[measured] Al2O3 (sapphire): unit cell = a = 4.758 Å, c = 12.991 Å
[measured] BaCN2 (orthorhombic, Cc2a or Cmca, lower-temperature form): unit cell = a = 11.86 Å, b = 20.54 Å, c = 7.45 Å
[measured] CaAl2Si2O8 (anorthite, triclinic, synthetic, solid-state reaction 1500 C): unit cell = a = 8.181 Å, b = 12.869 Å, c = 14.162 Å
[measured] FeSi2 (tetragonal): unit cell = a = 2.692 Å, c = 5.14 Å
[measured] BaAl2Si2O8 (celsian, 298 K): unit cell = a = 8.64 Å, b = 13.05 Å, c = 14.4 Å
[measured] Co3(Co(CN)6)2 (Fm-3m, powder): unit cell = a = 10.2 Å
[measured] NH4HSO4 (monoclinic, centrosymmetric P2_1/c, 298 K): unit cell = a = 14.51 Å, b = 4.54 Å, c = 14.9 Å
[measured] NaInBP2O8(OH) (monoclinic): unit cell = a = 5.182 Å
[measured] Na5Al3F14 (K7_5): unit cell = a = 7.02 Å, c = 10.38 Å
[measured] KMnF3 (perovskite type): unit cell = a = 4.182 Å
[measured] Sn2OSO4 (tetragonal): unit cell = a = 10.93 Å, c = 8.931 Å
[measured] Ca2Er8Si6O26 (apatite): unit cell = a = 9.33 Å, c = 6.75 Å
[measured] C (P63/mmc, graphite, from 2d spacing of (0002)): unit cell = c = 6.708 Å
[measured] Sb2Tl7 (bcc-type, more or less ordered, tripled bcc supercell): unit cell = a = 11.59 Å
[measured] Sr4Ru3O10 (298 K): unit cell = a = 5.498 Å, b = 5.5 Å, c = 28.596 Å
[measured] PaO (Fm-3m, NaCl structure, surface layer on Pa metal): unit cell = a = 4.97 Å
[measured] KRb2MnF6 (I4/mmm, powder, subcell; extra reflections indicate a superstructure): unit cell = a = 6.101 Å, c = 9.16 Å
[measured] CuPbAsS3 (seligmannite): unit cell = c = 7.634 Å
[measured] NdOBr: unit cell = a = 4.024 Å, c = 7.597 Å
[measured] KAlF4 (H0_8 type): unit cell = a = 3.56 Å, c = 6.15 Å
[measured] BeSe (F-43m, film, zinc blende, epitaxial film, 298 K): unit cell = a = 5.152 Å
[measured] HNO3(H2O) (orthorhombic, 85 K): unit cell = a = 5.465 Å, b = 8.644 Å, c = 6.231 Å
[measured] NpCl4 (tetragonal): unit cell = a = 8.27 Å, c = 7.47 Å
[measured] SiO2 (P63/mmc, high-tridymite, natural material, 473 K): unit cell = a = 5.04 Å, c = 8.24 Å
[measured] FeTe2.10 (marcasite type): unit cell = a = 5.279 Å, b = 6.275 Å, c = 3.864 Å
[measured] Al2O3 (iota, orthorhombic): unit cell = a = 7.73 Å, b = 7.78 Å, c = 2.92 Å
[measured] YbB6 (polycrystal): unit cell = a = 4.148 Å
[measured] RbSeH (rhombohedral, hexagonal cell, 298 K): unit cell = a = 5.37 Å, c = 10.43 Å
[measured] Li3ZrSe3 (cell with a doubled relative to the MX3 parent): unit cell = a = 11.8 Å
[measured] FeB (orthorhombic): unit cell = a = 4.058 Å, b = 5.503 Å, c = 2.947 Å
[measured] Li3Ge3Se6 (triclinic): unit cell = a = 6.773 Å, b = 8.68 Å, c = 10.63 Å
[measured] LaMnO3 (orthorhombic perovskite): unit cell = a = 5.705 Å, b = 7.703 Å, c = 5.536 Å